Laboratory data

Experiment gives ZnO (P63mc, wurtzite) an electron mass of 0.24 m_e. Experiment gives Al0.48In0.52As an electron mass of 0.078 m_e. Experiment gives Si (conductivity effective mass, used in hydrogenic donor model) an electron mass of 0.26 m_e.